Q: What unit cell has been measured for ZrMoFe (P63/mmc, polycrystal, C14 Laves)?
A: c = 8.463 Å.

Q: What unit cell has been measured for PbSnF4 (P4/nmm, tetragonal)?
A: a = 4.22 Å, c = 11.415 Å.

Q: What unit cell has been measured for Cu0.5Co1.25Sn1.25S4 (Fd-3m, spinel)?
A: a = 10.21 Å.

Q: What unit cell has been measured for KZnF3 (perovskite type)?
A: a = 4.055 Å.